Measurements on La0.766Sr0.234F2.766 (film, DC conductivity, from ln(sigma T) vs 1/T, for F, 300 to 570 K) yield an activation energy of ionic conduction of 698 meV.